Q: What unit cell has been measured for NH4Cl0.3Br0.7 (solid)?
A: a = 4.009 Å.

Q: What unit cell has been measured for Fe1.96Ti0.48Zn0.01Mn0.02Al0.04O4 (titanomaghemite)?
A: a = 8.348 Å.

Q: What unit cell has been measured for PbMn0.67W0.33O3 (monoclinic perovskite, perovskite subcell)?
A: a = 4.098 Å, b = 4.014 Å, c = 4.098 Å.

Q: What unit cell has been measured for LaNi3.55Co0.75Mn0.4Al0.3?
A: a = 5.064 Å.

Task: give the experimental result for SrRu4Sb12 (Im-3, filled skutterudite).
Answer: unit cell a = 9.289 Å

Task: give the experimental result for Na0.7Ca0.3Al1.3Si2.7O8 (plagioclase, synthetic, triclinic).
Answer: unit cell a = 8.163 Å, b = 12.875 Å, c = 7.107 Å

Task: give the experimental result for Pb4Dy6Si6O24(OH)2 (apatite, hydrothermally synthesized).
Answer: unit cell a = 9.7 Å, c = 6.9 Å

Q: What unit cell has been measured for PbSc0.5667W0.2833Ti0.15O3 (Fm-3m, powder, perovskite, B-site ordered, doubled perovskite cell; temperature not stated (20 K or 290 K))?
A: a = 8.099 Å.

Q: What unit cell has been measured for ThCo5 (P6/mmm, CaZn5 type)?
A: a = 5.01 Å, c = 3.97 Å.

Q: What unit cell has been measured for Nb0.25V0.25Ti0.5 (Im-3m, β (bcc))?
A: a = 3.215 Å.

Task: give the experimental result for CaGeO3 (triclinic).
Answer: unit cell b = 7.58 Å, c = 7.34 Å

Task: give the experimental result for CaTiO3 (perovskite, cubic perovskite cell edge).
Answer: unit cell a = 3.8 Å

Q: What unit cell has been measured for PuF3 (D0_6)?
A: a = 4.09 Å, c = 7.24 Å.

Task: give the experimental result for KCuF3 (I4/mcm, tetragonal polytype, I4/mcm, perovskite subcell).
Answer: unit cell a = 4.141 Å

Q: What unit cell has been measured for Hg3S2Cl2 (γ, orthorhombic)?
A: b = 16.82 Å.

Q: What unit cell has been measured for Zr2TlN (P63/mmc, Cr2AlC type)?
A: c = 14.71 Å.